## BaTiO3 (film, 580 nm thick sol-gel film, Au/Pt electrodes)
Measured results
static permittivity: 1000

## Al2O3 (R-3c, sapphire, 1 kHz to 10 GHz, in the basal plane, 773 K)
Measured results
static permittivity: 9.9

## C (diamond)
Measured results
static permittivity: 5.4

## K0.5Bi0.5TiO3 (ceramic, tetragonal perovskite, at 1 kHz, unpoled, undoped, 94.3% dense, 298 K)
Measured results
static permittivity: 632

## Ce0.33TaO3 (ceramic, at 3.58 GHz)
Measured results
static permittivity: 52

## Al2O3 (ceramic, 99% pure, at 25 GHz, 298 K)
Measured results
static permittivity: 8.9

## MgO (at 10 GHz)
Measured results
static permittivity: 9.8

## Bi6Zn2Ta4O21 (ceramic, β-BZT, microwave sintered)
Measured results
static permittivity: 60